Experimental results

[measured] SrTiO3 (film, (001) face, epitaxial SrTiO3 on p-GaAs(001) with Ti prelayer, with GaAs, GaAs's edge is higher, 298 K): size of the valence band offset = 2.5 eV
[measured] Si (with Si0.75Ge0.25, Si0.75Ge0.25's edge is higher): size of the valence band offset = 0.13 eV
[measured] GaAs (surface-activated bonded p+-GaAs/n-SiC, annealed at 400 C, approximate, with SiC, 298 K): size of the valence band offset = 1.8 eV
[measured] AlN (film, AlN/GaN growth order, on SiC or Al2O3, with GaN, GaN's edge is higher): size of the valence band offset = 0.57 eV